## AgF (cF8)
Experimental results
unit cell: a = 4.92 Å